## KH2PO4 (r41, unclamped (low frequency), 298 K)
Lab-measured results
Pockels coefficient: 8.6 pm/V

## Ba0.8Na0.4Nb2O6 (at 633 nm, r23, clamped)
Lab-measured results
Pockels coefficient: 8.2 pm/V

## LiNbO3 (at 3390 nm, trigonal, effective rc = r33 - r13(no/ne)^3, unclamped)
Lab-measured results
Pockels coefficient: 18 pm/V

## InP (at 1060 nm, zincblende, r41, unclamped)
Lab-measured results
Pockels coefficient: -1.32 pm/V

## BaB2O4 (at 633 nm, β, r22, unclamped)
Lab-measured results
Pockels coefficient: -2.41 pm/V

## KH2PO4 (at 633 nm, r41, low frequency (audio or lower))
Lab-measured results
Pockels coefficient: 8 pm/V

## KH2PO4 (at 546 nm, component printed as r3, 293 K)
Lab-measured results
Pockels coefficient: -11.6 pm/V

## Ba0.75Sr0.25Nb2O6 (at 632.8 nm, effective (ne/no)^3 r33 - r13, at 15 MHz)
Lab-measured results
Pockels coefficient: 41 pm/V